Ti3SiC2 (film, as-deposited epitaxial single-crystal film) | lab-measured | resistivity 25 μΩ cm
Pt0.892Rh0.108 (293 K) | lab-measured | resistivity 17.5 μΩ cm
Mo (273 K) | lab-measured | resistivity 5.17 μΩ cm
Nb (Im-3m, bcc, 291 K) | lab-measured | resistivity 14.8 μΩ cm
Cu (hard-drawn, 293 K) | lab-measured | resistivity 1.78 μΩ cm
Ag (defect contribution subtracted, 298 K) | lab-measured | resistivity 1.61 μΩ cm
HfC (Fm-3m, rocksalt, 298 K) | lab-measured | resistivity 67 μΩ cm
Os (P63/mmc, A3 (hcp), 293 K) | lab-measured | resistivity 9.49 μΩ cm